## Fe (α)
Experimental results
saturation magnetisation: 2.2 T

## FeF3 (rhombohedral, weak ferromagnetic moment from canting)
Experimental results
saturation magnetisation: 0.004 T

## Y0.9Gd1.2Tm0.9Fe4.6Al0.1Ga0.3O12 (film, garnet, LPE film on {111} garnet substrate, 298 K)
Experimental results
saturation magnetisation: 0.025 T

## Ni80Fe16Mo4 (crystalline alloy)
Experimental results
saturation magnetisation: 0.78 T

## Y1.92Sm0.1Ca0.98Fe4.02Ge0.98O12 (film, garnet, ion-implanted film, near room temperature)
Experimental results
saturation magnetisation: 0.018 T

## Tm3Fe5O12 (Ia-3d, garnet, 300 K)
Experimental results
saturation magnetisation: 0.11 T

## Co72.5Si12.5B15 (amorphous, as-quenched wire)
Experimental results
saturation magnetisation: 0.64 T

## Mn4N (film)
Experimental results
saturation magnetisation: 0.14 T